Table 9. Forbidden gap of some solids
Material	E_g (eV)
BaPt2Sb2	0
UPt4Ge12	0